Experimental results

As measured, Ce4Pt12Sn25 (cubic) is found to have a Néel temperature of 0.19 K. YbMnBi2 (P4/nmm, approximate) was studied experimentally, and its Néel temperature equals 300 K. As measured, NdB2C2 is found to have a Néel temperature of 9 K. Eu (bcc, helicoidal structure) was studied experimentally, and its Néel temperature equals 90 K. Sm (upper transition; structure changes again below 14 K) was studied experimentally, and its Néel temperature equals 106 K. Cr (Im-3m, bcc, first-order transition, incommensurate spin-density wave) was studied experimentally, and its Néel temperature equals 312 K. As measured, FeF2 (body-centred tetragonal Fe lattice) is found to have a Néel temperature of 79 K. CeAl2 (Fd-3m, cubic Laves, incommensurate sinusoidally modulated) was studied experimentally, and its Néel temperature equals 3.8 K. As measured, UNiGa (P-62m, ZrNiAl type) is found to have a Néel temperature of 39 K. Fe0.67Ti0.33OF (P42/mnm, rutile, approximate) was studied experimentally, and its Néel temperature equals 80 K. ZnFe2O4 (Fd-3m, normal spinel, approximate value) was studied experimentally, and its Néel temperature equals 10 K. As measured, RbFeF3 is found to have a Néel temperature of 101 K.